InSb (conduction band edge at Gamma, 300 K) by measurement -> electron mass 0.012 m_e
Ge (density-of-states, 300 K) by measurement -> electron mass 0.22 m_e
InSb (1.4 K) by measurement -> electron mass 0.014 m_e
Bi2Te3 (rhombohedral, density-of-states) by measurement -> electron mass 0.58 m_e
Ge (transverse) by measurement -> electron mass 0.081 m_e
Cd3(As0.8P0.2)2 (1.6e+18 carriers per cm³, density-of-states, at the Fermi level, not band bottom, 90 K) by measurement -> electron mass 0.038 m_e
Si (4 K) by measurement -> electron mass 1.1 m_e
ZnO by measurement -> electron mass 0.28 m_e
InAs (F-43m, zincblende, low temperature) by measurement -> electron mass 0.023 m_e
Mg2Si (density-of-states) by measurement -> electron mass 0.46 m_e
SiC (4H, average perpendicular to c, in the basal plane, 300 K) by measurement -> electron mass 0.42 m_e
InP (density-of-states, per valley, 300 K) by measurement -> electron mass 0.077 m_e
Cd0.220Hg0.780Te (band-edge, 24 K) by measurement -> electron mass 0.0089 m_e
InP (F-43m, zincblende, density-of-states, 300 K) by measurement -> electron mass 0.077 m_e
GaSb (cubic, Gamma valley, low temperature) by measurement -> electron mass 0.039 m_e
PbTe (band edge, L valley, T <= 8 K, longitudinal) by measurement -> electron mass 0.21 m_e
InP (Γ valley) by measurement -> electron mass 0.08 m_e
CdS (apparent polaron cyclotron mass, H parallel c, photon energy 0.289 meV, in the basal plane, 1.3 K) by measurement -> electron mass 0.17 m_e
InP (F-43m, polycrystal, 6e+15 carriers per cm³, zincblende, at 77 and 300 K) by measurement -> electron mass 0.077 m_e
GaAs (n-type, n = 1e18 to 1e19 cm-3, 300 K) by measurement -> electron mass 0.071 m_e
GaSb (band edge) by measurement -> electron mass 0.039 m_e
GaP (density-of-states, per valley, 300 K) by measurement -> electron mass 0.58 m_e
GaP (F-43m, zincblende, from fit with camel's back band structure, very high magnetic fields, transverse) by measurement -> electron mass 0.25 m_e
HgSe (F-43m, zincblende, 298 K) by measurement -> electron mass 0.045 m_e